Table 1. Bandgap of some solids
Material	$E_g$ (eV)
Si2Sb2Te5	0.62
BaSi2O2N2	6.6